## Ir (fcc, initial (maximum) heat, region (531)-(731), for Xe, 115 K)
Measured results
heat of adsorption: 30 kJ/mol

## Ge (for N2)
Measured results
heat of adsorption: 13 kJ/mol